- Ti3Li2ZnO8 (ordered spinel): density (measured) 3.97 g/cm³
- HgIn2S4 (Fd-3m, spinel, directly measured density): density (measured) 5.79 g/cm³
- SiC (ceramic, sintered, mixed 4H/6H, powder with 0.22 wt% O): density (measured) 3.19 g/cm³
- K2PdCl4 (P4/mmm): density (measured) 2.67 g/cm³